The bandgap is 1.11 eV for Ag3SI (β) and 1.32 eV for silver gallium telluride (AgGaTe2).